Reported measurements

compound, source, bulk modulus [GPa]
"CaMgSi2O6 (C2/c, diopside)", experimental, 113
"ZnS (P63mc, wurtzite)", experimental, 76